{"formula": "AlN (P63mc, ceramic, wurtzite, at 10 GHz)", "source": "lab-measured", "static permittivity": 9}
{"formula": "Ba5Nb2Ta2O15 (ceramic, at microwave frequencies)", "source": "lab-measured", "static permittivity": 34.2}
{"formula": "PCl5 (408 K)", "source": "lab-measured", "static permittivity": 4.2}
{"formula": "Na0.5Bi4.5Ti4O15 (at 1 kHz, 0.5 wt% CeO2 added)", "source": "lab-measured", "static permittivity": 146}
{"formula": "PtSb2 (at 25.7 GHz, 298 K)", "source": "lab-measured", "static permittivity": 31.4}
{"formula": "Al2O3 (R-3c, film, α, at 1 kHz, aerosol-deposited at room temperature)", "source": "lab-measured", "static permittivity": 9.8}
{"formula": "Al2O3 (ceramic, 99.5% Al2O3, dense, at 10 MHz, 298 K)", "source": "lab-measured", "static permittivity": 9.58}
{"formula": "KMnF3 (cubic, 300 K)", "source": "lab-measured", "static permittivity": 9.02}
{"formula": "SrGa2O4 (ceramic, at microwave frequency, sintered at 1275 C)", "source": "lab-measured", "static permittivity": 9.2}
{"formula": "NH4H2PO4 (at 100 kHz to 36 GHz, along c, 294 K)", "source": "lab-measured", "static permittivity": 14}
{"formula": "SiO2 (amorphous, vitreous silica)", "source": "lab-measured", "static permittivity": 3.5}
{"formula": "BaB2O4 (β, unclamped (constant stress), along c)", "source": "lab-measured", "static permittivity": 8.1}
{"formula": "Al2O3 (ceramic, at 1 MHz, 298 K)", "source": "lab-measured", "static permittivity": 9.6}
{"formula": "Ba3.75La9.5Ti18O54 (ceramic, at 3 GHz)", "source": "lab-measured", "static permittivity": 109.2}
{"formula": "GaP (F-43m, zincblende, 300 K)", "source": "lab-measured", "static permittivity": 11}
{"formula": "RbF (at 1 kHz, 293 K)", "source": "lab-measured", "static permittivity": 6.5}
{"formula": "BeO (ceramic, at 1 MHz, 99.5% pure)", "source": "lab-measured", "static permittivity": 6.5}
{"formula": "SmTaTi0.25Zr0.75O6 (ceramic, microwave frequency)", "source": "lab-measured", "static permittivity": 24.9}
{"formula": "Nb2O5 (film, anodic oxide film)", "source": "lab-measured", "static permittivity": 45}
{"formula": "Sr3NiTa2O9 (ceramic, at microwave frequency)", "source": "lab-measured", "static permittivity": 23}
{"formula": "CuBr (F-43m, zincblende)", "source": "lab-measured", "static permittivity": 7}
{"formula": "ZnTa2O6 (ceramic, at microwave frequencies)", "source": "lab-measured", "static permittivity": 30.3}
{"formula": "CaMg(CO3)2 (R-3, dolomite)", "source": "lab-measured", "static permittivity": 8.45}
{"formula": "CdS (hexagonal)", "source": "lab-measured", "static permittivity": 8.9}